Hg0.4Cd0.6Te (film, n-type, unimplanted, with Pt) | experimental | Schottky barrier for electrons 0.69 eV
GaAs (with Hf, 300 K) | experimental | Schottky barrier for electrons 0.72 eV
Si ((100) face, n-type Si, with TiSi2) | experimental | Schottky barrier for electrons 0.58 eV
ZnO ((0001) face, remote oxygen plasma, vacuum unbroken, ideality factor 1.3, with Pd) | experimental | Schottky barrier for electrons 0.53 eV
InP ((100) face, n-type, chemically etched surface, with Co, 300 K) | experimental | Schottky barrier for electrons 0.46 eV
Hg0.3Cd0.7Te ((111) face, I:KI:HBr etched surface, with Pd, 293 K) | experimental | Schottky barrier for electrons 0.695 eV
Si ((111) face, 7x7 surface, Ag deposited at room temperature, with Ag, 298 K) | experimental | Schottky barrier for electrons 0.65 eV
CdS (n-type, highest reported value, with Cu, 300 K) | experimental | Schottky barrier for electrons 0.5 eV